Experimental results

| formula | Curie temperature [°C], experimental |
|---|---|
| Fe0.613Co0.387 (40 wt% Co, approximate value) | 980 |
| MgFe2O4 (spinel, 0.19 Mg on A sites) | 339 |
| FePt (ordered superlattice) | 480 |
| MnSb (P63/mmc, NiAs type) | 313 |
| Mg0.4Cr0.4Fe0.8O2.2 (nominal composition 40MgO-20Cr2O3-40Fe2O3 mol%) | 214 |
| Fe2C (Hagg carbide (χ), carbide phase formed in steel by tempering or deformation) | 265 |
| Fe0.938Si0.062 (Fe-3.2 wt% Si, grain-oriented) | 745 |
| MnAlGe (bulk) | 245 |
| Fe0.717Al0.283 | 450 |
| Ba0.5Sr0.5Fe11.2Zn0.4Ti0.4O19 (powder, minor secondary phase present) | 380 |
| Fe | 773 |
| Cu0.4Zn0.6Fe2O4 (ceramic) | 90 |
| Fe | 757 |
| LaCo5 (P6/mmm, CaCu5 type) | 567 |
| Ba3Fe32O49 | 451 |
| Co5Y (hexagonal) | 630 |
| YCo5 (P6/mmm, CaCu5 type) | 700 |
| Y3Fe5O12 (Ia-3d, garnet) | 285 |
| Fe3O4 (Fd-3m, spinel) | 570 |
| Co0.579Al0.421 (Pm-3m, B2, approximate value, Co-rich CoAl phase) | 153 |
| Fe0.7Co0.3 (bcc) | 1000 |
| Ni50.4Mn27.9Ga21.7 | 100 |
| MnAlGe (tetragonal) | 245 |
| Ba2Mn2Fe12O22 (Y-type hexagonal ferrite) | 290 |